Experiments find that SnO (P4/nmm, romarchite) has a unit cell of a = 3.79 Å, c = 4.83 Å. Experiment gives Ca3Fe2(SiO4)3 (Ia-3d, andradite) a unit cell of a = 12.02 Å. Experiments find that ZnO (unstrained) has a unit cell of a = 3.25 Å. Experiments find that Cr18Mo42Ni40 (P) has a unit cell of a = 9.07 Å, b = 16.98 Å, c = 4.752 Å. Experiment gives C (R-3m, graphite, rhombohedral (β)) a unit cell of a = 2.46 Å, c = 10.1 Å. Experiments find that ErCo0.6Ni0.4 (I41/amd, MoB type) has a unit cell of a = 3.886 Å, c = 20.6 Å. Experiments find that CaAl2Si2O8(H2O)4 (gismondine, P21/a setting, c unique, gamma 92.417 deg) has a unit cell of a = 9.843 Å, b = 10.023 Å, c = 10.616 Å. Experiments find that Ca3(AlO2)6(SiO2)18(H2O)16 (epistilbite) has a unit cell of a = 9.08 Å, b = 17.74 Å, c = 10.25 Å. Experiment gives NbC (fcc (γ)) a unit cell of a = 4.461 Å. Experiment gives Au4Al (A13, approximate composition) a unit cell of a = 6.91 Å. Experiment gives Sr2TiO4 (I4/mmm, Ruddlesden-Popper) a unit cell of a = 3.89 Å, c = 12.7 Å. Experiment gives Na6Mg2(SO4)(CO3)4 (Fd-3, tychite) a unit cell of a = 13.9 Å.